Reported measurements

BaS2O6(H2O)2 (298 K) | experimental | formation enthalpy -552.5 kcal/mol
KIO3 | experimental | formation enthalpy -124.49 kcal/mol
BaI2(H2O)2 (298 K) | experimental | formation enthalpy -290.9 kcal/mol
Ni3C (298 K) | experimental | formation enthalpy 9.2 kcal/mol